{"formula": "Al2(PO4)(VO4)(H2O)6 (metaschoderite)", "source": "measured", "monoclinic angle β [°]": 79}
{"formula": "K2HfF6 (monoclinic)", "source": "measured", "monoclinic angle β [°]": 90.53}
{"formula": "Pb2P2S6 (monoclinic)", "source": "measured", "monoclinic angle β [°]": 91.618}
{"formula": "Al45Cr7 (monoclinic)", "source": "measured", "monoclinic angle β [°]": 128.7}
{"formula": "S4N3HgCl3", "source": "measured", "monoclinic angle β [°]": 109.29}
{"formula": "KPr(SeO4)2", "source": "measured", "monoclinic angle β [°]": 91.33}
{"formula": "La4Si9Al5O30N (polycrystal, W-phase, nominal mean composition of W-phase)", "source": "measured", "monoclinic angle β [°]": 106}
{"formula": "KMg3AlSi3O10(OH)2 (phlogopite)", "source": "measured", "monoclinic angle β [°]": 100.03}
{"formula": "EuOOH (monoclinic)", "source": "measured", "monoclinic angle β [°]": 108.6}
{"formula": "Ca2MgAl2(SiO4)(Si2O7)(OH)2(H2O) (pumpellyite)", "source": "measured", "monoclinic angle β [°]": 97.1}
{"formula": "Rb6(TeO5)(TeO4)", "source": "measured", "monoclinic angle β [°]": 123.1}
{"formula": "CoSO4(H2O)6 (moorhouseite)", "source": "measured", "monoclinic angle β [°]": 98.4}